Laboratory data

- Ca(H2PO4)2(H2O): refractive index (measured) 1.5
- Ba(ClO3)2(H2O) (at 589 nm, monoclinic, greatest principal value): refractive index (measured) 1.6
- NH4Al(SO4)2(H2O)12 (at 589 nm, ammonia alum): refractive index (measured) 1.5
- SrTiO3 (Pm-3m, at 589 nm, cubic perovskite): refractive index (measured) 2.4
- Be3Al2(SiO3)6 (P6/mcc, at 589.3 nm, beryl, along c): refractive index (measured) 1.6
- BaZrSi3O9(H2O)3 (at 589 nm, komkovite, along c): refractive index (measured) 1.6
- Al2O3 (at 589 nm): refractive index (measured) 1.8
- Zn4Si2O7(OH)2(H2O) (hemimorphite): refractive index (measured) 1.6
- ZnSe (film, at 663 nm): refractive index (measured) 2.6
- GeSe4 (amorphous, at 5400 nm): refractive index (measured) 2.4
- NaAlSi3O8 (P-1, at 589 nm, albite, low temperature modification, natural mineral, 0-10 mol% anorthite, middle principal value): refractive index (measured) 1.5
- ZrSiO4 (at 589.3 nm, zircon, approximate, varies between samples, along c): refractive index (measured) 2